formula & method & refractive index \\
\hline
Pd2Si (at 167.5 nm, along c) & experiment & 1.318 \\
C (diamond, approximate, visible light) & experiment & 2.42 \\
CaSi5Al2O14(H2O)4 (at 589 nm, epistilbite, least principal value) & experiment & 1.505 \\
CaHPO4 (at 589 nm, triclinic, least principal value) & experiment & 1.587 \\